Pb3Y is metallic, so its bandgap is 0 eV.

Y2Fe14B is a metallic conductor, and has no bandgap.